Experimental results

[experimental] VAs (MnP type, for V-As): bond length = 2.543 Å
[experimental] H2O (ice VII, between molecules, quenched to atmospheric pressure, for O-O): bond length = 2.95 Å
[experimental] Si (at the melting point, for Si-Si, 1683 K): bond length = 2.36 Å
[experimental] LiMnAs (P4/nmm, LiMnP type, for Mn-As): bond length = 2.6 Å
[experimental] Hf3Ni2Si3 (Cmcm, orthorhombic, for Hf-Hf): bond length = 3.29 Å
[experimental] Nd4Re2O11 (P42/n, shortest Re-O distance, for Re-O): bond length = 1.894 Å
[experimental] (Na2O)1.29(Al2O3)11 (P63/mmc, beta alumina, mean, octahedral Al(4) site, for Al-O): bond length = 1.9 Å
[experimental] NaBr (for Na-Br): bond length = 2.98 Å
[experimental] BeSe (4-coordinated, for Be-Se): bond length = 2.22 Å
[experimental] Th(NO3)4(H2O)5 (Fdd2, orthorhombic, shortest Th-O, to water oxygen O(1), for Th-O): bond length = 2.41 Å
[experimental] K1.75(Pt(CN)4)(H2O)1.5 (P-1, intrachain, for Pt-Pt): bond length = 2.963 Å
[experimental] Cu16Mg6Si7 (Fm-3m, Th6Mn23 type, for Cu-Si): bond length = 2.38 Å
[experimental] GeO2 (quartz, for Ge-O): bond length = 1.739 Å
[experimental] Ni3S2 (R32, powder, heazlewoodite, for Ni-S): bond length = 2.27 Å
[experimental] MgSiO3 (Pnma, perovskite, shortest Mg-O distance, for Mg-O): bond length = 2.014 Å
[experimental] Hg (α, rhombohedral, for Hg-Hg, 227 K): bond length = 3 Å
[experimental] Fe4N (Pm-3m, γ', Fe(II) site, for Fe-N): bond length = 1.9 Å
[experimental] ZnCl2 (amorphous, for Zn-Cl): bond length = 2.346 Å
[experimental] KBr (cation-anion distance, half the cubic cell edge, for K-Br): bond length = 3.29 Å
[experimental] TiO2 (P42/mnm, rutile, shorter of two Ti-O distances, for Ti-O): bond length = 1.949 Å
[experimental] KCaAl2F9 (mean, 6-coordinate Ca2 site, for Ca-F): bond length = 2.292 Å
[experimental] LiH3(SeO3)2 (Pc, Se(2)-O(6), for Se-O, 298 K): bond length = 1.67 Å
[experimental] Tl2Ba2CaCu2O8 (I4/mmm, tetragonal Tl-2212, for Ca-O, 298 K): bond length = 2.478 Å
[experimental] CeN (Fm-3m, NaCl type, for Ce-N): bond length = 2.5 Å